Experimental results

Task: give the experimental result for Ca5(PO4)3OH (apatite, pseudohexagonal cell).
Answer: unit cell a = 9.418 Å, c = 6.881 Å

Task: give the experimental result for (Ba0.3Sr0.2La0.5)2(In0.6Fe0.4)2O5 (Pm-3m, ceramic, cubic perovskite, oxygen content 5+delta).
Answer: unit cell a = 4.06 Å

Task: give the experimental result for Ni(SO3NH2)2(H2O)4 (structure presumed hexagonal, Z = 3).
Answer: unit cell a = 6.81 Å, c = 16.11 Å

Task: give the experimental result for CeTe (Fm-3m, NaCl type).
Answer: unit cell a = 6.346 Å

Q: What unit cell has been measured for Cd3P2 (tP40)?
A: a = 8.77 Å.

Q: What unit cell has been measured for Ba2P2O7 (P63, hexagonal)?
A: a = 9.418 Å, c = 7.081 Å.

Task: give the experimental result for LaCe(CO3)3(H2O)8 (lanthanite).
Answer: unit cell a = 9.504 Å, b = 16.943 Å, c = 8.937 Å

Task: give the experimental result for MnTe2 (Pa-3, pyrite).
Answer: unit cell a = 6.951 Å

Task: give the experimental result for SmNi3CuB (P6/mmm, 298 K).
Answer: unit cell a = 5.065 Å, c = 6.943 Å

Q: What unit cell has been measured for IrO2 (P42/mnm, rutile)?
A: a = 4.499 Å, c = 3.155 Å.

Q: What unit cell has been measured for FeSe (monolayer, 1 unit cell film epitaxially strained on SrTiO3)?
A: a = 3.9 Å.

Q: What unit cell has been measured for Gd2F(AuF4)5 (P41212)?
A: a = 8.173 Å, c = 25.59 Å.

Q: What unit cell has been measured for IrSbS (tolovkite, cobaltite type)?
A: a = 6.025 Å.

Task: give the experimental result for Ni10P3Sn5 (powder, T3, triclinic Ni10P3Sn5 type).
Answer: unit cell c = 10.112 Å

Task: give the experimental result for Ge (Ge III (tP12), high-pressure phase retained at ambient pressure).
Answer: unit cell a = 5.93 Å, c = 6.98 Å

Q: What unit cell has been measured for Tl2GeS3 (triclinic)?
A: a = 6.717 Å.

Task: give the experimental result for Zn (hexagonal).
Answer: unit cell a = 2.66 Å, c = 4.94 Å

Task: give the experimental result for NH4Cd(PO3)3 (P-6c2, powder, benitoite type).
Answer: unit cell a = 6.879 Å, c = 10.233 Å

Task: give the experimental result for NdRe2 (P63/mmc, MgZn2 type (C14)).
Answer: unit cell a = 5.364 Å, c = 8.772 Å

Task: give the experimental result for FeCl3 (R-3, BiI3 type).
Answer: unit cell a = 6.065 Å

Task: give the experimental result for Al2O3 (P-4m2, δ (deltalumite)).
Answer: unit cell a = 5.608 Å, c = 23.513 Å

Task: give the experimental result for NaAlSi3O8 (albite).
Answer: unit cell a = 8.14 Å, b = 12.8 Å, c = 7.16 Å

Task: give the experimental result for LiGd9(SiO4)6O2 (P63/m, powder, apatite).
Answer: unit cell a = 9.413 Å, c = 6.852 Å

Task: give the experimental result for Si3N4 (powder, α).
Answer: unit cell a = 7.76 Å, c = 5.64 Å

Task: give the experimental result for Pb2O(SeO4) (lanarkite type).
Answer: unit cell a = 13.94 Å, b = 5.78 Å, c = 7.25 Å

Q: What unit cell has been measured for NdFe12B6 (SrNi12B6 type, metastable)?
A: a = 9.605 Å, c = 7.541 Å.

Task: give the experimental result for Cr11Ge8 (orthorhombic).
Answer: unit cell a = 13.15 Å, b = 15.75 Å, c = 4.94 Å

Q: What unit cell has been measured for Er0.22In0.24Au0.54 (Im-3m, powder, W type, disordered cubic subcell, annealed at 500 C)?
A: a = 3.43 Å.

Task: give the experimental result for Mg3Ag (ε, hexagonal, 8 atoms per cell, hexagonal cell not confirmed by later work).
Answer: unit cell a = 4.94 Å

Q: What unit cell has been measured for Mg3(PO4)2 (farringtonite)?
A: a = 7.596 Å, b = 8.231 Å, c = 5.077 Å.

Q: What unit cell has been measured for H2O (P63/mmc, ice Ih, 175 K)?
A: a = 4.504 Å, c = 7.333 Å.

Task: give the experimental result for Cu1.38Mo3S4 (R-3, CoMo3S4 type, hexagonal axes, 298 K).
Answer: unit cell a = 9.713 Å, c = 10.213 Å